Laboratory data

ZrO2 (monoclinic, self-diffusion, pO2 0.5 atm, for O, 1148 to 1323 K) | measured | activation energy of diffusion 1.2 eV
Si (for Si, 1073 to 1473 K) | measured | activation energy of diffusion 4.8 eV
Si (self-diffusion, for Si, 1320 to 1660 K) | measured | activation energy of diffusion 5 eV
Si (intrinsic diffusion, for P) | measured | activation energy of diffusion 3.7 eV
Ni (dilute solute, about 1% alloy diffusion couple, for Al) | measured | activation energy of diffusion 2.8 eV
In (for In, along c) | measured | activation energy of diffusion 0.81 eV
NaCl (for Tl, 716 to 893 K) | measured | activation energy of diffusion 1.8 eV
GaAs (interstitial diffusion, low concentration limit, for Cu) | measured | activation energy of diffusion 0.53 eV
InAs (bulk (interior) branch of profile, for Ag, 723 to 1173 K) | measured | activation energy of diffusion 0.26 eV
Ag2Se (α, for Cu) | measured | activation energy of diffusion 0.13 eV
ZnTe (for Zn, 1053 to 1223 K) | measured | activation energy of diffusion 2.7 eV
K0.94Na0.06AlSi3O8 (C2/m, orthoclase, self-diffusion, cylindrical model, for K, 873 to 1073 K) | measured | activation energy of diffusion 3 eV
V (α, for D, 233 to 573 K) | measured | activation energy of diffusion 0.08 eV
Fe (bcc, for C) | measured | activation energy of diffusion 0.78 eV
Hg0.8Cd0.2Te (slow component, independent of Hg pressure, for Cd, 673 to 763 K) | measured | activation energy of diffusion 1.6 eV
Pb (for Cu) | measured | activation energy of diffusion 0.35 eV
GaAs (for Ag, 773 to 1373 K) | measured | activation energy of diffusion 0.8 eV
ZnSb (polycrystal, lattice term, above 400 C, for Sn, 673 to 773 K) | measured | activation energy of diffusion 1.5 eV
TiO2 (P42/mnm, rutile, for O) | measured | activation energy of diffusion 3.1 eV
SiO2 (amorphous, isotope 20Ne, for Ne, 673 to 1473 K) | measured | activation energy of diffusion 0.49 eV
KBr (high-temperature range, up to 973 K, for Br) | measured | activation energy of diffusion 2.6 eV
TiAl (γ, 53-56 at.% Al, for Ti) | measured | activation energy of diffusion 2.6 eV
Si (interstitial contribution to self-diffusion (D_I C_I* product), for Si) | measured | activation energy of diffusion 5 eV
Cu (for Al) | measured | activation energy of diffusion 1.9 eV